In the laboratory, TlCl (Pm-3m, at 589 nm, CsCl type (B2)) shows a refractive index of 2.2.
According to lab measurements, La2(SO4)3(H2O)9 (P63/m, at 589 nm, hexagonal) has a refractive index of 1.6.
According to lab measurements, Se (film, at 600 nm) has a refractive index of 2.8.
In the laboratory, Ge (at 2000 nm) shows a refractive index of 4.1.
In the laboratory, MgAlBO4 (at 589 nm, sinhalite, brownish-green natural gem, highest values found, middle principal value) shows a refractive index of 1.7.
According to lab measurements, C (Fd-3m, at 10000 nm, diamond, type IIa, 298 K) has a refractive index of 2.4.
In the laboratory, MnWO4 (P2/c, at 589 nm, huebnerite, least principal value) shows a refractive index of 2.1.
In the laboratory, AlF3 (film, at 650 nm) shows a refractive index of 1.4.
In the laboratory, CoSO4(H2O)5 (at 589 nm, cobalt-chalcanthite, triclinic (?), greatest principal value) shows a refractive index of 1.6.
In the laboratory, Mg2B6O11(H2O)15 (at 589 nm, inderite, greatest principal value) shows a refractive index of 1.5.
According to lab measurements, FeSO4(H2O) (at 589 nm, middle principal value) has a refractive index of 1.6.
According to lab measurements, MgHPO4(H2O)3 (at 589 nm, newberyite, middle principal value, 298 K) has a refractive index of 1.5.
According to lab measurements, InP (at 299792 nm, at 1 THz) has a refractive index of 3.5.
According to lab measurements, CeO2 (film, at 550 nm, crystalline film) has a refractive index of 2.2.
In the laboratory, SiO2 (at 10600 nm) shows a refractive index of 1.9.
In the laboratory, Ta2O5 (amorphous, film, at 633 nm) shows a refractive index of 2.2.
In the laboratory, H2O (hexagonal, in the basal plane) shows a refractive index of 1.3.
In the laboratory, Al2O3 (R-3c, at 589 nm, corundum, blue sapphire, along c) shows a refractive index of 1.8.
In the laboratory, LiNbO3 (at 590 nm, trigonal, along c) shows a refractive index of 2.2.
According to lab measurements, Mg3SiO4F2 (at 589 nm, norbergite) has a refractive index of 1.6.
In the laboratory, CaCO3 (at 589.3 nm, calcite, relative to air, in the basal plane, 298 K) shows a refractive index of 1.7.
According to lab measurements, Pb5(VO4)3Cl (at 589 nm, vanadinite, in the basal plane) has a refractive index of 2.4.
According to lab measurements, Al2O3 (at 589 nm, corundum, mean index) has a refractive index of 1.8.
According to lab measurements, AlN (film, at 488 nm) has a refractive index of 2.
According to lab measurements, CuB(OH)4Cl (at 589 nm, bandylite, along c) has a refractive index of 1.6.
In the laboratory, SiO2 (at 550 nm, quartz) shows a refractive index of 1.5.
In the laboratory, InAs (at 589 nm) shows a refractive index of 3.9.
According to lab measurements, Si (diamond, 298 K) has a refractive index of 3.5.
According to lab measurements, Ca6Si3O12(H2O) (at 589 nm, least principal value) has a refractive index of 1.6.
In the laboratory, CuGaS2 (at 10600 nm, tetragonal, in the basal plane) shows a refractive index of 2.4.
In the laboratory, NaF (at 589 nm, villiaumite) shows a refractive index of 1.3.
In the laboratory, NH4Ga(SO4)2(H2O)12 (at 589 nm) shows a refractive index of 1.5.